Experimental results

compound	magnetic order (measured)
Fe0.57Mn0.43 (film, body-centred tetragonal, strained 1.3 nm layers in superlattice with Ir(100), 10 K)	ferromagnetic
Ba2NiWO6 (B-site ordered perovskite)	antiferromagnetic
HoCoSn (Pnma, TiNiSi type)	antiferromagnetic
CaFeSi2O6 (hedenbergite, monoclinic pyroxene)	antiferromagnetic
EuTe	antiferromagnetic
DySb (Type II)	antiferromagnetic
TmCu2Si2	antiferromagnetic
EuCrO3 (orthorhombic)	antiferromagnetic
EuFe2As2 (Eu2+ moments, for Eu)	antiferromagnetic
Na0.33V2O5 (β, canted, below 22 K)	antiferromagnetic
Cs2Mn(V(CN)6)	ferrimagnetic
YMnO3 (P63cm, hexagonal, 120° Mn spin configuration)	antiferromagnetic
CePdSi3 (I4mm, BaNiSn3 type)	antiferromagnetic
Mn80Ir20 (film)	antiferromagnetic
MnO2 (λ, geometrically frustrated)	antiferromagnetic
PrNi2Fe2B	ferromagnetic